- CsNb6Cl12O2 (mean, inner O ligand, for Nb-O): bond length (experimental) 2 Å
- Ga (Cmce, α-Ga, for Ga-Ga, 298 K): bond length (experimental) 2.5 Å
- GaN (F-43m, sphalerite (B3), for Ga-N): bond length (experimental) 1.9 Å
- KAlSi3O8 (P-1, microcline, mean over T2(m) tetrahedron, for Si-O): bond length (experimental) 1.6 Å
- HoOCl (P4/nmm, PbFCl type, four M-O bonds, for Ho-O): bond length (experimental) 2.2 Å
- (NH4)2Cr2O7 (bridging Cr-O, for Cr-O): bond length (experimental) 1.8 Å
- CeNi5Sn (P63/mmc, for Ni-Ni): bond length (experimental) 2.4 Å
- KNO3 (II, uncorrected for thermal motion, for N-O, 298 K): bond length (experimental) 1.2 Å
- RuP4 (h (triclinic), average over the six metal-P bonds, for Ru-P): bond length (experimental) 2.4 Å
- Y2SiO5 (C2/c, Ce-doped, mean of six-coordinate Y2 site, for Y-O, 298 K): bond length (experimental) 2.3 Å
- Rb (for Rb-Rb, 5 K): bond length (experimental) 4.8 Å
- LiH3(SeO3)2 (Pc, O(1)-H(1), for O-H, 298 K): bond length (experimental) 1 Å
- P (β-P4, within P4 molecules, low-temperature phase, for P-P): bond length (experimental) 2.2 Å
- Rb2Cu(SO4)2(H2O)6 (Tutton salt, Cu-O(9), shortest bond, for Cu-O, 77 K): bond length (experimental) 2 Å
- C (graphite, in-plane bond, for C-C): bond length (experimental) 1.4 Å
- ZnCO3 (smithsonite, for C-O): bond length (experimental) 1.3 Å
- MoO2 (monoclinic distorted rutile, shorter of two alternating metal-metal distances along chain, for Mo-Mo): bond length (experimental) 2.5 Å
- BaCl2(H2O)2 (water molecule 1, H-bond O...Cl 3.131 A, for O-H): bond length (experimental) 0.97 Å
- SbBr3 (β, for Sb-Br): bond length (experimental) 2.5 Å
- MgS (six-coordinate structure, for Mg-S): bond length (experimental) 2.6 Å
- CuF2(H2O)2 (water, for O-H, 298 K): bond length (experimental) 0.98 Å
- Cu(N3)2 (Pnma, four short bonds of distorted octahedron, for Cu-N): bond length (experimental) 2 Å
- ZnP2 (red tetragonal, tP24, for Zn-P): bond length (experimental) 2.4 Å
- Eu6S(BO3)4 (P63mc, shortest, Eu1-S, for Eu-S): bond length (experimental) 3.2 Å
- EuCo2P2 (I4/mmm, ThCr2Si2 type, for Eu-P): bond length (experimental) 3.1 Å
- RuO2 (P42/mnm, rutile, four equatorial bonds of octahedron, for Ru-O): bond length (experimental) 2 Å
- C (graphite, within the layer, for C-C): bond length (experimental) 1.4 Å
- NaNO3 (for N-O): bond length (experimental) 1.3 Å
- (NH4)2CrO4 (C2/m, for Cr-O): bond length (experimental) 1.7 Å
- Y1.12Bi1.88Fe5O12 (Ia-3d, garnet, octahedral Fe site, for Fe-O): bond length (experimental) 2.1 Å
- AuF3 (terminal Au-F, for Au-F): bond length (experimental) 1.9 Å
- Fe3O4 (Fd-3m, inverse spinel, tetrahedral site, for Fe-O, 298 K): bond length (experimental) 1.9 Å